Values from experiment

Ga2O3 (C2/m, β, Voigt average of measured single-crystal stiffnesses, 298 K) | experimental | shear modulus 88 GPa
Au (polycrystal, pure, annealed) | experimental | shear modulus 27 GPa
BaSO4 (barite, isotropic polycrystal average) | experimental | shear modulus 24 GPa
Mg2SiO4 (wadsleyite (β), anhydrous, 298 K) | experimental | shear modulus 115 GPa
Cr (quasi-isotropic, 298 K) | experimental | shear modulus 115 GPa
Mo (Im-3m, bcc) | experimental | shear modulus 123 GPa
Tl | experimental | shear modulus 2.7 GPa
WC (ceramic, typical value) | experimental | shear modulus 270 GPa
Co | experimental | shear modulus 82 GPa
Ru | experimental | shear modulus 186 GPa
Fe2O3 (R-3c, hematite, isotropic average, 298 K) | experimental | shear modulus 91 GPa
Pb (static) | experimental | shear modulus 7.5 GPa
H2O (ice, 269 K) | experimental | shear modulus 3.4 GPa
Mg (polycrystal, hexagonal) | experimental | shear modulus 18 GPa
Ga | experimental | shear modulus 37 GPa
MgAl2O4 (spinel) | experimental | shear modulus 116 GPa
CrMnFeCoNi (fcc, 300 K) | experimental | shear modulus 80 GPa
SiO2 (amorphous, vitreous silica, less than 100 ppm water, 80 K) | experimental | shear modulus 30 GPa
Pt | experimental | shear modulus 57 GPa
KMnF3 (Pm-3m, perovskite, Hill average of single-crystal constants, 298 K) | experimental | shear modulus 31 GPa
Sb (trigonal) | experimental | shear modulus 20 GPa
Ti | experimental | shear modulus 47 GPa
Ti (99.8-99.9% pure) | experimental | shear modulus 44 GPa
ThO2 (ceramic, extrapolated to zero porosity) | experimental | shear modulus 99 GPa
Si (quasi-isotropic, 298 K) | experimental | shear modulus 66 GPa
Tm (hcp) | experimental | shear modulus 29 GPa
Cd (P63/mmc, hcp (A3)) | experimental | shear modulus 25 GPa
PbS (Fm-3m, galena, 298 K) | experimental | shear modulus 32 GPa
ZrC (ceramic, cubic, polycrystal average computed from measured single-crystal data, 293 K) | experimental | shear modulus 170 GPa
B6O (ceramic, with <1% boron, extrapolated to zero porosity, 298 K) | experimental | shear modulus 203 GPa
Al (approximate rounded engineering value) | experimental | shear modulus 27 GPa
Mg2SiO4 (forsterite (olivine), isotropic average, 298 K) | experimental | shear modulus 81 GPa